According to lab measurements, SiO2 (approximate value) has a band gap of 9.0 eV.
In the laboratory, Na4MgSi2Se6 (monoclinic) shows a band gap of 2.85 eV.
In the laboratory, Si (indirect, 77 K) shows a band gap of 1.17 eV.
In the laboratory, Pb2GeSe4 (α, monoclinic) shows a band gap of 1.42 eV.
In the laboratory, KF shows a band gap of 10.5 eV.
According to lab measurements, CdS (P63mc, wurtzite) has a band gap of 2.45 eV.
In the laboratory, GeO2 (amorphous) shows a band gap of 6.0 eV.
According to lab measurements, GaAs0.85Sb0.15 (film, optical transmission, 300 K) has a band gap of 1.24 eV.
In the laboratory, CuGaSe2 (from A exciton series, wavelength-modulated reflectivity, 10 K) shows a band gap of 1.77 eV.
According to lab measurements, Te (film, polycrystalline film, photoconductivity) has a band gap of 0.35 eV.
In the laboratory, AlAs (indirect, X minimum, 298 K) shows a band gap of 2.15 eV.
According to lab measurements, Si (amorphous, film, hydrogenated (a-Si:H), approximate) has a band gap of 1.7 eV.
According to lab measurements, Mg2Si (0 K) has a band gap of 0.77 eV.
In the laboratory, FeAs2 (Pnnm, marcasite/loellingite type, thermal gap, from slope Eg/2kT, resistivity vs temperature, 300 to 550 K) shows a band gap of 0.2 eV.
In the laboratory, CuBi2O4 (p-type) shows a band gap of 1.8 eV.
In the laboratory, As2Te3 shows a band gap of 0.8 eV.
In the laboratory, TiO2 (P42/mnm, rutile, direct, low temperature) shows a band gap of 3.03 eV.
According to lab measurements, PbSe (halite, 298 K) has a band gap of 0.26 eV.
In the laboratory, ZnFe2O4 shows a band gap of 1.92 eV.
According to lab measurements, CdS (hexagonal) has a band gap of 2.4 eV.
In the laboratory, InSb (F-43m, zincblende, direct, cryogenic temperature) shows a band gap of 0.23 eV.
In the laboratory, AgBr (Fm-3m, NaCl-type, indirect, optical absorption) shows a band gap of 2.68 eV.
In the laboratory, CdSe (bulk macrocrystals) shows a band gap of 1.73 eV.
According to lab measurements, Ag2HgSnS4 (wurtzite-stannite) has a band gap of 1.32 eV.
In the laboratory, SnS2 (berndtite, CdI2 type) shows a band gap of 2.2 eV.
In the laboratory, ZnSe (F-43m, zincblende, direct) shows a band gap of 2.83 eV.
In the laboratory, CuAgZnSnS4 shows a band gap of 1.4 eV.
In the laboratory, ZnS (P63mc, wurtzite) shows a band gap of 3.8 eV.
According to lab measurements, InAs (zincblende, direct, 0 K) has a band gap of 0.42 eV.
According to lab measurements, ZnSe (P63mc, wurtzite, direct, light polarized normal to c, photoconductivity, 300 K) has a band gap of 2.79 eV.
According to lab measurements, HfO2 (film, 34 nm polycrystalline film on Si, mainly monoclinic with minor other phases, O-deficient (O/Hf about 1.7-1.9), XPS O 1s energy loss, 298 K) has a band gap of 5.1 eV.
According to lab measurements, MoO3 (Pnma, orthorhombic layer structure, Pbnm, 298 K) has a band gap of 3.05 eV.